Values from experiment

When (SnS)6(InS2)4 is measured, the monoclinic angle β is 106 °.

Researchers measured Sr(NO2)2(H2O) (monoclinic) and found that its monoclinic angle β is 99 °.

When Ag7Fe3(As2O7)4 (monoclinic) is measured, the monoclinic angle β is 93 °.

Researchers measured (NH4)6Mo7O24(H2O)4 and found that its monoclinic angle β is 116 °.

When KB3O3(OH)4(H2O) is measured, the monoclinic angle β is 104 °.

When Pr(OH)2Cl (1s monoclinic) is measured, the monoclinic angle β is 113 °.

Researchers measured SN (film, β, epitaxial on KCl) and found that its monoclinic angle β is 110 °.

Researchers measured CaHf4O9 (Φ1, monoclinic) and found that its monoclinic angle β is 119 °.